Table 9. Band gap of some solids
Material	E_g (eV)
lithium bismuthide	0.7
LBO (LiB₃O₅)	7.78